Laboratory data

Researchers measured GaAs ((110) face, n-type, clean cleaved, unannealed, no Gummel-Scharfetter correction, with Au, 298 K) and found that its Schottky barrier for electrons is 1 eV.

Researchers measured Si (n-type; average where reported values spread, with Cu, 300 K) and found that its Schottky barrier for electrons is 0.8 eV.

When Ge (n-type Ge, no interlayer, with Ni) is measured, the Schottky barrier for electrons is 0.54 eV.

When Si (n-type, with Ni) is measured, the Schottky barrier for electrons is 0.6 eV.

Researchers measured Si ((111) face, n-type, epitaxial NiSi2, with NiSi2) and found that its Schottky barrier for electrons is 0.64 eV.

Researchers measured GaAs (after 500 C heat treatment, ideality factor 1.04, with Al) and found that its Schottky barrier for electrons is 0.79 eV.

When GaP (n-type, chemically etched surface, with Al, 300 K) is measured, the Schottky barrier for electrons is 1.16 eV.

When Ta2O5 (film, bottom electrode, with Ta) is measured, the Schottky barrier for electrons is 1.1 eV.